Experiments find that CdTe (high-frequency mass, corrected for polar coupling) has an electron mass of 0.09 m_e.